Reported measurements

FeS (α (low-temperature), hP24) | lab-measured | unit cell a = 5.968 Å, c = 11.74 Å
NH4AlCl4 (barite type) | lab-measured | unit cell a = 11.005 Å, b = 7.065 Å, c = 9.26 Å
Sn19.2In4.8As20.16I8 (clathrate-I) | lab-measured | unit cell a = 11.182 Å
TaBO4 (I41/amd, zircon type) | lab-measured | unit cell a = 6.213 Å, c = 5.486 Å
RuAl2 (TiSi2 type) | lab-measured | unit cell a = 8.015 Å, b = 4.715 Å, c = 8.78 Å
Pb2Bi2Te2S3 (saddlebackite, hexagonal) | lab-measured | unit cell a = 4.23 Å, c = 33.43 Å
ThO2 (Fm-3m, fluorite type) | lab-measured | unit cell a = 5.597 Å
Al2O3 (R-3c, corundum) | lab-measured | unit cell a = 4.751 Å, c = 12.97 Å
K3Yb(SO4)3 (monoclinic, setting Bb with unique axis c (angle is gamma)) | lab-measured | unit cell a = 10.39 Å, b = 8.99 Å, c = 14.65 Å
SnSe (Fm-3m, NaCl type) | lab-measured | unit cell a = 6.023 Å
Ti2B5 (W2B5 type) | lab-measured | unit cell a = 2.98 Å, c = 13.98 Å
Pb10(VO4)6Cl2 (apatite) | lab-measured | unit cell c = 7.36 Å
K2Zn(H2O)6(SeO4)2 (monoclinic) | lab-measured | unit cell a = 9.212 Å, b = 12.391 Å, c = 6.278 Å
Co(OH)Cl | lab-measured | unit cell a = 5.75 Å, b = 6.6 Å, c = 11.38 Å
Al0.06B3.05Be (P6/mmm) | lab-measured | unit cell a = 9.8 Å, c = 9.532 Å
LiFe0.75Mn0.25PO4 (triphylite-lithiophilite, olivine type, natural mineral, Fe:Mn ratio approximate) | lab-measured | unit cell a = 6.01 Å, b = 10.36 Å, c = 4.68 Å